compound	unit cell (measured)
Fe3O4 (Fd-3m, spinel, quenched from 1400 C in 0.001 atm O2)	a = 8.397 Å
DyAlO3 (orthorhombic perovskite)	a = 5.21 Å, b = 5.31 Å, c = 7.4 Å